composition & method & activation energy of diffusion [kcal/mol] \\
\hline
Xe (solid, from 130 K to triple point, for Xe) & experiment & 7.4 \\
Sn (for Sn) & experiment & 25 \\
Mo (volume self-diffusion, approximate value, for Mo) & experiment & 100 \\
Ni (fcc, for Ni) & experiment & 67.2 \\